Experimental results

## W (standard enthalpy of atomisation)
Measured results
cohesive energy: 851 kJ/mol

## Os (hcp, atomization enthalpy at 298.15 K, not 0 K, 298.15 K)
Measured results
cohesive energy: 783 kJ/mol

## Po (cubic)
Measured results
cohesive energy: 144 kJ/mol

## Cs (Im-3m, A2)
Measured results
cohesive energy: 78 kJ/mol

## Rb (atomisation enthalpy)
Measured results
cohesive energy: 81 kJ/mol

## In (heat of atomisation)
Measured results
cohesive energy: 243 kJ/mol

## Ag (atomisation enthalpy at 298 K from standard-state element, 298 K)
Measured results
cohesive energy: 285 kJ/mol

## Ba (atomisation enthalpy at 298 K, 298 K)
Measured results
cohesive energy: 178 kJ/mol

## Co (enthalpy of atomization)
Measured results
cohesive energy: 427 kJ/mol

## La (atomisation enthalpy at 298.15 K, 298.15 K)
Measured results
cohesive energy: 432 kJ/mol

## Bi (standard enthalpy of atomization, not 0 K)
Measured results
cohesive energy: 207 kJ/mol

## Be (standard atomization enthalpy)
Measured results
cohesive energy: 321 kJ/mol